formula	magnetic order (experimental)
HoRh4B4 (P42/nmc, CeCo4B4 type)	ferromagnetic
NdFeO3 (orthorhombic perovskite, G-type order of Fe moments)	antiferromagnetic
MnF2 (spins along tetragonal axis)	antiferromagnetic
Cs2CrCl4 (K2NiF4 type)	ferromagnetic
CuFeS2	antiferromagnetic
NiPS3 (zigzag)	antiferromagnetic
YbFeO3 (orthorhombic, canted)	antiferromagnetic
AgNMn3 (triangular Γ5g)	antiferromagnetic